Laboratory data

Measurements on Li (Im-3m, bcc, marked uncertain) yield a heat of fusion of 3.01 kJ/mol.
Measurements on AgBr yield a heat of fusion of 9.2 kJ/mol.
Measurements on Ca yield a heat of fusion of 8.55 kJ/mol.
Measurements on BaCl2 yield a heat of fusion of 15.9 kJ/mol.
Measurements on S (β, monoclinic) yield a heat of fusion of 1.72 kJ/mol.
By experiment, one obtains for CaSiO3 a heat of fusion of 56.06 kJ/mol.
Measurements on CsCl yield a heat of fusion of 20.26 kJ/mol.
By experiment, one obtains for NbBr5 a heat of fusion of 36 kJ/mol.
Measurements on Hg (solid) yield a heat of fusion of 2.35 kJ/mol.
Measurements on FeTiO3 yield a heat of fusion of 90.8 kJ/mol.
Measurements on Ba (β) yield a heat of fusion of 7.657 kJ/mol.
By experiment, one obtains for PbCl2 a heat of fusion of 21.8 kJ/mol.
Measurements on Pb yield a heat of fusion of 4.761 kJ/mol.
Measurements on Te (A8) yield a heat of fusion of 17.5 kJ/mol.
Measurements on Yb (β, cubic) yield a heat of fusion of 7.66 kJ/mol.
Measurements on InBr yield a heat of fusion of 24.3 kJ/mol.